Reported measurements

Measurements on Mg3(BO3)2 (Pnnm, at 589 nm, kotoite, orthorhombic, middle principal value) yield a refractive index of 1.7.

By experiment, one obtains for TlBr0.40Cl0.60 (at 600 nm, mixed crystal, slightly inhomogeneous, 44.4 wt% TlBr, 298 K) a refractive index of 2.3.